Ag (labelled c_v in source, 293 K) | experimental | heat capacity 25.2 J/(mol K)
InP | experimental | heat capacity 47.28 J/(mol K)